When I8Sb8Sn38 (Pm-3n, powder, type-I clathrate, diffraction) is measured, the Debye temperature is 159 K. Researchers measured B (Debye fit near T/theta = 0.3, calorimetric) and found that its Debye temperature is 1220 K. When SmTe (Fm-3m, NaCl type, diffraction, 298 K) is measured, the Debye temperature is 151 K. Researchers measured Cu (low-temperature value) and found that its Debye temperature is 343 K. Researchers measured Be (Debye fit where heat capacity is half the Dulong-Petit value, calorimetric) and found that its Debye temperature is 1000 K. Researchers measured Cu2GeSe3 (tetragonal, 300 K) and found that its Debye temperature is 168 K. Researchers measured TiO2 (P42/mnm, rutile, derived from elastic constants, elastic) and found that its Debye temperature is 726 K. When K (fit where heat capacity is half the Dulong-Petit value, calorimetric) is measured, the Debye temperature is 100 K. Researchers measured Ar (solid, low-temperature limit, near 0 K, calorimetric) and found that its Debye temperature is 93 K. When Ag is measured, the Debye temperature is 218 K. When Na (mean value fitted over the temperature range, calorimetric, 50 to 240 K) is measured, the Debye temperature is 172 K. When Al2O3 (α, low-temperature limit) is measured, the Debye temperature is 1040 K. Researchers measured N (solid, effective value at T near half the Debye temperature, calorimetric) and found that its Debye temperature is 70 K. When SiO2 (coesite, elastic, 298 K) is measured, the Debye temperature is 676 K. When Al (calorimetric) is measured, the Debye temperature is 419 K. Researchers measured KBr (low-temperature T^3 limit, calorimetric) and found that its Debye temperature is 173 K. When Hg (rhombohedral) is measured, the Debye temperature is 87 K. Researchers measured Mn3Al2Si3O12 (garnet, elastic, 298 K) and found that its Debye temperature is 731 K. When Ta (Grüneisen-Bloch, from a third of the characteristic temperature up to it, resistivity) is measured, the Debye temperature is 228 K. Researchers measured FeSi (calorimetric) and found that its Debye temperature is 515 K. When CuGaTe2 (I-42d, chalcopyrite) is measured, the Debye temperature is 183 K. Researchers measured Fe (α, bcc, low-temperature limit, calorimetric) and found that its Debye temperature is 464 K. When O2 (γ, calorimetric) is measured, the Debye temperature is 46 K. Researchers measured KCl (from T^3 region of specific heat, calorimetric, 1.2 to 4.2 K) and found that its Debye temperature is 233 K.